Reported measurements

compound & method & Schottky barrier for electrons [eV] \\
\hline
GaAs (n-type, NH4OH:H2O2:H2O etched (residual oxide 8-10 A), as-deposited contact, with Au) & experiment & 0.81 \\
Si (n-type, with HfSi) & experiment & 0.45 \\
GaN ((01-10) face, UHV-cleaved surface, with Ag) & experiment & 0.95 \\
ZnO ((0001) face, solvent cleaned, air exposed, with Ag) & experiment & 0.69 \\
GaSb (n-type, highest reported value, with Sb, 300 K) & experiment & 0.42 \\
GaAs (n-type, apparent barrier, annealed at 100 C, inhomogeneous interface, with Al) & experiment & 0.72 \\
ZnS (n-type, with In, 300 K) & experiment & 1.5 \\
GaAs (n-type, with Au) & experiment & 0.87 \\
ZrO2 (film, with Al) & experiment & 1.6 \\
PbO (n-type, highest reported value, with Ag, 300 K) & experiment & 0.95 \\
Si ((111) face, n-type, epitaxial type-B orientation, with NiSi2) & experiment & 0.79 \\
GaAs (Pt/Ti bilayer contact, unreacted, up to 350 C, approximate, with Ti) & experiment & 0.81 \\
GaAs (n-type, with Au) & experiment & 1.05 \\
GaN (with Ir) & experiment & 1.12 \\
SiC (P63mc, 4H, monolayer graphene contact, CVD, with C) & experiment & 0.91 \\
GaAs (F-43m, (001) face, zincblende, doping type not stated; independent of initial surface reconstruction, with Al) & experiment & 0.75 \\